When LiTaO3 (at 633 nm, r33, near-stoichiometric composition) is measured, the Pockels coefficient is 31 pm/V.
When ZnSe (at 550 nm, cubic, -43m, r41, unclamped) is measured, the Pockels coefficient is 2 pm/V.
When ZnTe (at 10600 nm, cubic, point group -43m, r41, 298 K) is measured, the Pockels coefficient is 3.9 pm/V.
Researchers measured ZnO (r33, clamped) and found that its Pockels coefficient is 2.6 pm/V.
When GaAs (at 10600 nm, r14, unclamped) is measured, the Pockels coefficient is 1.6 pm/V.
Researchers measured CdTe (at 23350 nm, cubic, point group -43m, r41) and found that its Pockels coefficient is 5.47 pm/V.
Researchers measured GaAs (at 3390 nm, r14, clamped) and found that its Pockels coefficient is 1.5 pm/V.
Researchers measured KH2PO4 (at 200 nm, r63, unclamped, 283 K) and found that its Pockels coefficient is -10.7 pm/V.
Researchers measured GaAs (component not stated; the one relevant to Pockels cells) and found that its Pockels coefficient is 1.6 pm/V.
Researchers measured KH2PO4 (at 633 nm, r41, unclamped) and found that its Pockels coefficient is 8 pm/V.
When GaAs (at 1150 nm, r63 (= r41), adiabatic, about 10 kHz) is measured, the Pockels coefficient is 1.43 pm/V.
Researchers measured CdS (at 1150 nm, hexagonal, r42, unclamped) and found that its Pockels coefficient is 2 pm/V.